compound	Vickers hardness (measured) [GPa]
Al2O3 (ceramic, grain size 6 um, 99% dense)	19
Cu3Al2 (δ, load-independent hardness, corrected for indentation size effect)	6.25
WC	23.03
WC	23
Cr3C2 (orthorhombic)	14
TiC ((100) face, Meyer hardness, 1.08 HV)	25.92
Mg (P63/mmc, hcp, Meyer hardness, 1.08 HV)	0.324
ZrB2 (ceramic, spark plasma sintered, about 98.65% dense)	16.64
Hf0.25Zr0.25Ta0.25Ti0.25C (ceramic)	25.7
TiC0.97 (Fm-3m, B1 (NaCl), prepared by hot pressing, 300 K)	28.6
Bi0.5Sb1.5Te3 (zone melted, textured, along zone-melting direction)	0.26
SiC (approximate value)	28
Al6Si2O13 (ceramic, mullite, 1000 g load, cracked indentations, intermediate grain size, annealed)	10.9
LaB6 (load 7 N)	26
MoWC2 (polycrystal, hexagonal, asymptotic (load-independent) value)	15.3
LaB6	27.7
PbSe (polycrystal, PECS sintered)	0.44
GaSb (F-43m, sphalerite)	4.2
Ni (Fm-3m, fcc)	0.638
SrMoO3 (cubic perovskite)	5.5
Bi0.5Sb1.5Te3 (polycrystal, p-type, melt-spun and spark plasma sintered)	0.4
Al2O3 (ceramic, 99.5% pure, >99% dense, 17 um grains)	14.2
Au (Fm-3m, fcc, Meyer hardness, 1.08 HV)	0.27
Ti3SiC2 (polycrystal)	4
NbC	23
Al2O3 (ceramic, 99.9% pure, >99% dense, 8/60 um grains, MgO and Y2O3 sintering aids)	16.9
Si3N4 (ceramic, grain size 500 nm, load 1 N, 99% dense)	32.5
Al2O3 (ceramic, 293 K)	19
Si5.8Al0.2O0.2N7.8 (ceramic, β-sialon, sintered with Y2O3 additive, about 98% dense, 298 K)	17.7
Al2TiO5 (ceramic)	5
Si3N4 (ceramic, sintered with 5.56% Y2O3 and 1.85% Al2O3, 99.4% dense, 298 K)	15.5
Al23O27N5 (ceramic, γ-AlON (spinel), HV10, hot pressed at 1900 C, 0.5 wt% Y2O3 additive, 3.65 g/cm3)	15.66